compound & method & work of adhesion [J/m²] \\
\hline
SiO2 (amorphous, adhered layer is monolayer graphene, not a metal, with C) & experiment & 0.45 \\
BN (cubic, liquid metal, with Ge, 1373 K) & experiment & 0.175 \\
SiC (liquid metal with 0.5 at% Si, with Ge, 1503 K) & experiment & 0.258 \\
C (graphite, liquid alloy, with Cu0.95Co0.05, 1573 K) & experiment & 0.335 \\